Experimental results

formula & method & refractive index \\
\hline
AlCl3(H2O)6 (at 589 nm, chloraluminite, along c) & experiment & 1.507 \\